Ca2GdSbO6
Gap: 4.7 eV

BaTi4O9
Gap: 3.7 eV